Nb0.925Co0.075 by measurement -> superconducting temperature 6.15 K
Tl2Ba2CuO6 (Tl-2201, oxygen content nominal) by measurement -> superconducting temperature 90 K
YBa2Cu3O7 (ceramic, zero resistance, oxygen content 7-δ) by measurement -> superconducting temperature 90 K
Nb3Ag by measurement -> superconducting temperature 8.2 K
Ba2YCu3O6.7 (approximate value, oxygen-ordered with doubled c axis) by measurement -> superconducting temperature 60 K
BaPb0.75Bi0.25O3 (tetragonal, approximate maximum in the alloy series) by measurement -> superconducting temperature 13 K
(LiFeO2)Fe2Se2 (zero resistance) by measurement -> superconducting temperature 43 K
Bi2Sr2CaCu2O8 (Bi2212, doped with 1.57 at.% Co, metallic sample) by measurement -> superconducting temperature 76 K
Ba4C60 (noncubic) by measurement -> superconducting temperature 6.7 K
W7Re13C by measurement -> superconducting temperature 7.3 K
BeB2.75 (structure not AlB2 type) by measurement -> superconducting temperature 0.7 K
(Mo0.6Ru0.4)80P20 (amorphous, metallic glass) by measurement -> superconducting temperature 6.18 K
Nb3In (annealed) by measurement -> superconducting temperature 9.28 K
Bi1.64Pb0.36Sr2CaCu2O8 (polycrystal, Bi-2212, midpoint of resistive transition, Ar-annealed) by measurement -> superconducting temperature 90.5 K
Nb80Si16B4 (amorphous, melt-quenched amorphous alloy) by measurement -> superconducting temperature 4.7 K
Nb0.666Zr0.334 (alloy given as 33 wt% Zr) by measurement -> superconducting temperature 11.5 K